## LiCaFeF6 (trigonal)
Lab-measured results
unit cell: a = 5.129 Å, c = 9.777 Å

## Ni4B3 (orthorhombic, metal-rich side)
Lab-measured results
unit cell: a = 11.953 Å, b = 2.981 Å, c = 6.569 Å

## LiNi0.5Mn1.5O4 (spinel)
Lab-measured results
unit cell: a = 8.17 Å

## Fe3Re2 (sigma)
Lab-measured results
unit cell: a = 9.02 Å, c = 4.69 Å

## BeCo (cP2)
Lab-measured results
unit cell: a = 2.62 Å

## Ni (powder, minor phase in annealed AB5 alloy)
Lab-measured results
unit cell: a = 3.53 Å

## SiS2
Lab-measured results
unit cell: a = 5.611 Å, b = 5.541 Å, c = 9.569 Å

## Na2Th(MoO4)3 (I41/a, scheelite)
Lab-measured results
unit cell: a = 5.3 Å, c = 11.58 Å

## KBr (Fm-3m, NaCl type, 298 K)
Lab-measured results
unit cell: a = 6.601 Å

## AgHgSI (high-temperature modification, orthorhombic)
Lab-measured results
unit cell: c = 7.073 Å

## La0.26Ce0.24Nd0.25Sm0.25OBiS2
Lab-measured results
unit cell: c = 13.63 Å

## BaAl4 (I4/mmm, Al4Ba type)
Lab-measured results
unit cell: a = 4.57 Å, c = 11.25 Å

## CeNi4B (P6/mmm, 298 K)
Lab-measured results
unit cell: c = 6.984 Å

## ScCl3 (R-3, BiI3 type)
Lab-measured results
unit cell: a = 6.384 Å, c = 17.78 Å

## CdS (zincblende, 300 K)
Lab-measured results
unit cell: a = 5.82 Å

## Ba(Ni0.5Re0.5)O3 (Fm-3m, (NH4)3FeF6 type)
Lab-measured results
unit cell: a = 8.04 Å